Table 3. Bandgap of some solids
Material	Eg (eV)
NaSbSe2	1.3
sodium chloride	8.7